- NbF5 (monoclinic): density (measured) 3.54 g/cm³
- NaAlO(OH)HCO3 (printed as relative density): density (measured) 2.4 g/cm³
- USiO4 (coffinite, 298 K): density (measured) 7.155 g/cm³
- Sr3Ce(PO4)(CO3)3 (daqingshanite-(Ce), trigonal, calculated from measured cell, natural mineral): density (measured) 3.71 g/cm³
- LuInO3: density (measured) 8.3 g/cm³
- SiO2 (amorphous, film, thermal oxide grown at 1000 C): density (measured) 2.2 g/cm³
- Fe80P14B6 (amorphous): density (measured) 7.1 g/cm³
- Ir (given as specific gravity): density (measured) 22.5 g/cm³
- TiO1.12 (NaCl-related): density (measured) 4.867 g/cm³
- Au (film, electroplated, 99.999+% pure): density (measured) 19.3 g/cm³
- Pb(VO3)2 (Pnma): density (measured) 5.88 g/cm³
- Al2O3 (FP alumina fibre): density (measured) 3.9 g/cm³
- PbMoO4 (I41/a, wulfenite (scheelite type), X-ray density, 298 K): density (measured) 6.816 g/cm³
- C (graphite, specific gravity): density (measured) 2.23 g/cm³
- Al4Cu9: density (measured) 6.85 g/cm³
- Y0.4Si10Al2O0.8N15.2 (P31c, α'-sialon (α-Si3N4 type), observed density): density (measured) 3.23 g/cm³
- MgAl2O4 (Fd-3m, spinel, natural gem, average specific gravity): density (measured) 3.6 g/cm³
- C (diamond): density (measured) 3.54 g/cm³
- ZrC: density (measured) 6.46 g/cm³
- CeSi2 (I41/amd): density (measured) 5.41 g/cm³
- NH4CNO: density (measured) 1.34 g/cm³
- Cu2(OH)3Cl (Pnma, atacamite): density (measured) 3.8 g/cm³
- TaGe2 (P6222, CrSi2 type): density (measured) 11.28 g/cm³
- Ba3NaSi2B7O16(OH)4 (C2/c, garrelsite, calculated from X-ray cell): density (measured) 3.89 g/cm³